Measured properties

NdCo6Mn6 (I4/mmm, ThMn12 type) by measurement -> magnetic order ferromagnetic
HoRh2Si2 by measurement -> magnetic order antiferromagnetic
Ba0.84K0.16Fe2As2 (coexists with superconductivity below about 20 K) by measurement -> magnetic order antiferromagnetic
EuS (Heisenberg) by measurement -> magnetic order ferromagnetic
FeS1.14 (pyrrhotite) by measurement -> magnetic order ferrimagnetic
NH4CrF3 by measurement -> magnetic order antiferromagnetic
Sm (complex structure) by measurement -> magnetic order antiferromagnetic
Fe0.518Rh0.482 by measurement -> magnetic order ferromagnetic
Mn3O4 (normal spinel) by measurement -> magnetic order ferrimagnetic
YBa2Cu3O6 (tetragonal, moments on Cu2 plane sites) by measurement -> magnetic order antiferromagnetic
Fe0.749Al0.251 (Fe3Al-ordered) by measurement -> magnetic order ferromagnetic
LaTiO3 (GdFeO3 type, Gx-type) by measurement -> magnetic order antiferromagnetic
TbAu2In (Fm-3m, L2_1 (Heusler)) by measurement -> magnetic order antiferromagnetic
ErNi2B2C (incommensurate spin-density wave) by measurement -> magnetic order antiferromagnetic
CePd2Si2 by measurement -> magnetic order antiferromagnetic
LaFeAsO (orthorhombic, distorted ZrCuSiAs type, undoped, spin-density wave) by measurement -> magnetic order antiferromagnetic
UCu3.3Ga1.7 (P6/mmm, CaCu5 type) by measurement -> magnetic order antiferromagnetic
GdBa2Cu3O7 (superconducting sample, oxygen content given only as 6+delta) by measurement -> magnetic order antiferromagnetic
Sc3In (P63/mmc, D0_19, weak itinerant) by measurement -> magnetic order ferromagnetic
VF2 (tetragonal) by measurement -> magnetic order antiferromagnetic
FeBr2 (2 K) by measurement -> magnetic order antiferromagnetic
Mn (monolayer, monolayer on W(110)) by measurement -> magnetic order antiferromagnetic
Rh0.8Co1.2MnSn (Fm-3m, L2_1 Heusler) by measurement -> magnetic order ferromagnetic
Fe0.49Rh0.51 (quenched; becomes ferromagnetic at 313 K) by measurement -> magnetic order antiferromagnetic
Bi0.8Ca0.2FeO2.9 (ceramic, 298 K) by measurement -> magnetic order antiferromagnetic
Mn4Nb2O9 (P-3c1) by measurement -> magnetic order antiferromagnetic
La0.67Ca0.33MnO3 (x about 1/3) by measurement -> magnetic order ferromagnetic
EuOs4Sb12 (Im-3, filled skutterudite) by measurement -> magnetic order ferromagnetic
HoMnO3 (E-type) by measurement -> magnetic order antiferromagnetic
Ni2Mn0.7Cu0.3Ga0.84Al0.16 (polycrystal, martensite) by measurement -> magnetic order ferromagnetic
Ca2RuO4 (layered perovskite) by measurement -> magnetic order antiferromagnetic
HoNi2B2C (commensurate, below the Néel temperature) by measurement -> magnetic order antiferromagnetic